## InN (wurtzite, with GaN)
Experimental results
size of the valence band offset: 1 eV

## Si ((100) face, superclean thermal oxide, unannealed, with SiO2)
Experimental results
size of the valence band offset: 4.5 eV

## Si (amorphous, film, hydrogenated a-Si:H with evaporated a-Ge, with Ge, Ge's edge is higher)
Experimental results
size of the valence band offset: 0.2 eV

## LaAlO3 (film, with Si, Si's edge is higher)
Experimental results
size of the valence band offset: 2.6 eV

## GaP (Ge overlayer on f substrate, with Ge, Ge's edge is higher)
Experimental results
size of the valence band offset: 0.8 eV

## (HfO2)0.282(Al2O3)0.718 (film on (-201) Ga2O3, with Ga2O3)
Experimental results
size of the valence band offset: 0.28 eV

## TiO2 (anatase, with SrTiO3, TiO2's edge is higher)
Experimental results
size of the valence band offset: 0.2 eV

## ZrO2 (film, ultrathin film on Si, with Si, Si's edge is higher)
Experimental results
size of the valence band offset: 3 eV

## LaAlO3 (amorphous, with Si, Si's edge is higher)
Experimental results
size of the valence band offset: 3.2 eV

## InSb ((110) face, amorphous Ge overlayer, with Ge)
Experimental results
size of the valence band offset: 0 eV

## Ge (with GaAs, Ge's edge is higher)
Experimental results
size of the valence band offset: 0.54 eV

## Si (with GaAs, Si's edge is higher)
Experimental results
size of the valence band offset: 0.05 eV

## ZrO2 (film, SiO2 buffer layer at interface, after postannealing, with Si, Si's edge is higher)
Experimental results
size of the valence band offset: 3 eV

## ZnS ((111) face, Si(111) substrate, interfacial S-Si dipole layer, with Si)
Experimental results
size of the valence band offset: 0.7 eV

## CuInSe2 (with ZnS)
Experimental results
size of the valence band offset: 1.4 eV

## CdTe ((110) face, crystalline CdTe on cleaved GaAs(110), with GaAs, GaAs's edge is higher)
Experimental results
size of the valence band offset: 0.21 eV

## CdS (with Si, Si's edge is higher)
Experimental results
size of the valence band offset: 1.55 eV

## AlAs (approximate value, MBE grown, with GaAs)
Experimental results
size of the valence band offset: 0.5 eV

## InAs ((100) face, InAs grown on GaAs at 460 C, with GaAs)
Experimental results
size of the valence band offset: 0.17 eV

## GaAs ((100) face, GaAs 4x6 starting surface, with Ge)
Experimental results
size of the valence band offset: 0.46 eV

## Al2O3 (plasma oxidation of Al, with Al0.3Ga0.7N, Al0.3Ga0.7N's edge is higher)
Experimental results
size of the valence band offset: 0.8 eV

## ZnSe (crystalline ZnSe on GaAs(100), with GaAs)
Experimental results
size of the valence band offset: 1.25 eV

## InAs (with GaSb, GaSb's edge is higher)
Experimental results
size of the valence band offset: 0.46 eV

## Cu2O (with Bi2O3, Cu2O's edge is higher)
Experimental results
size of the valence band offset: 0.9 eV